Reported measurements

[experimental] Ba0.95Ca0.05Ti0.91Zr0.05Sn0.04O3 (ceramic, rhombohedral-orthorhombic-tetragonal phase boundary): ferroelectric Curie temperature = 77 °C
[experimental] NaH3(SeO3)2: ferroelectric Curie temperature = -78.8 °C
[experimental] LiTaO3 (near-stoichiometric, Li/(Ta+Li) = 49.9%): ferroelectric Curie temperature = 684 °C
[experimental] LiNbO3 (congruent composition, Li:Nb 48.5:51.5): ferroelectric Curie temperature = 1140 °C
[experimental] BaTiO3 (high purity, first-order transition): ferroelectric Curie temperature = 135 °C
[experimental] Bi2TaO5F (layer-structure oxide, ferroelectricity marked uncertain): ferroelectric Curie temperature = 10 °C
[experimental] Cd2(NH4)2(SO4)3: ferroelectric Curie temperature = -181 °C
[experimental] Ba5TbTi3V7O30 (at 1 kHz): ferroelectric Curie temperature = 83 °C
[experimental] Ba9MgNb14O45 (tungsten bronze type): ferroelectric Curie temperature = -25 °C
[experimental] Ba0.75Sr0.25Nb2O6 (tungsten bronze, approximate): ferroelectric Curie temperature = 205 °C